Laboratory data

In the laboratory, Au (293 K) shows a resistivity of 2.32 μΩ cm. According to lab measurements, Ni (printed as electrical conductivity, 300 K) has a resistivity of 6.67 μΩ cm.